composition, source, refractive index
"Ca(UO2)2(AsO4)2(H2O)8 (at 589 nm, biaxial form, least principal value)", experimental, 1.56
"KH2PO4 (at 546 nm, tetragonal -42m, in the basal plane)", experimental, 1.5115
"SiC (at 2000 nm, in the basal plane)", experimental, 2.57
"LiNbO3 (at 450 nm, in the basal plane)", experimental, 2.378
"CaCO3 (Pnma, at 589 nm, aragonite, vibration along c, least principal value)", experimental, 1.53
"RbTiOAsO4 (at 1064 nm, middle principal value, 293 K)", experimental, 1.8114
"P2O5 (amorphous, at 587.1 nm)", experimental, 1.5
"Mg2SiO4 (at 589 nm, greatest principal value)", experimental, 1.669
"Fe3Al4(PO4)4(OH)6(H2O)2 (at 589 nm, gormanite, middle principal value)", experimental, 1.653
"SiO2 (amorphous, at 200 nm, fused silica)", experimental, 1.55
AgBr (at 589 nm), experimental, 2.25
"Y3Sc2Al3O12 (garnet, Nd,Cr-doped laser crystal)", experimental, 1.86
"AlF3 (at 589 nm, greatest principal value)", experimental, 1.377
"InP (at 317.9 nm, 524 K)", experimental, 3.1336
"SiO2 (at 1541.4 nm, quartz, along c, 293 K)", experimental, 1.5363
"Tl2Cu(SeO4)2(H2O)6 (at 486 nm, monoclinic, least principal value)", experimental, 1.6537
"Mg6Al2(CO3)(OH)16(H2O)4 (at 589 nm, hydrotalcite, in the basal plane, 298 K)", experimental, 1.512
"CaTiSiO5 (mean index, visible light)", experimental, 1.9
"ZnCl2 (I-42d, at 589 nm, α, lower of two principal indices)", experimental, 1.687
Yb2O3, experimental, 1.865
"PbTe (film, approximate, at midpoint of transparency range)", experimental, 5.5
Li2PtF6 (middle principal value), experimental, 1.61
CdO (at 589 nm), experimental, 2.55
"Rb2Ni(SO4)2(H2O)6 (at 656 nm, middle principal value)", experimental, 1.4943
"Al2Si2O5(OH)4 (Cc, at 589 nm, nacrite, least principal value)", experimental, 1.557
"PbO2 (at 589 nm, plattnerite, anisotropic crystal)", experimental, 2.229
"Al2O3 (Fd-3m, at 589 nm, γ)", experimental, 1.696
"ZnS (polycrystal, at 10000 nm, hot-pressed)", experimental, 2.1986
"NaAl3(PO4)2(OH)4 (at 589 nm, brazilianite, birefringent)", experimental, 1.6
"SiO2 (at 589 nm, α-tridymite, middle principal value)", experimental, 1.469
"K2S2O8 (at 589 nm, triclinic, least principal value, 298 K)", experimental, 1.461
"Mn4Mg(AsO4)2(OH)4(H2O)4 (P21/c, at 589 nm, akrochordite, middle principal value)", experimental, 1.676